Values from experiment

TiO2 (P42/mnm, rutile, at 75 cm wavelength (about 400 MHz), along c) by measurement -> static permittivity 173
ZnS (α (hexagonal), at 1 MHz) by measurement -> static permittivity 9.6